Values from experiment

compound, source, microindentation hardness [kgf/mm²]
"Ni0.8Ag0.2 (film, electrodeposited, supersaturated solid solution, before ageing)", measured, 460
"Ga2Te3 (F-43m, sphalerite, 20 g load)", measured, 237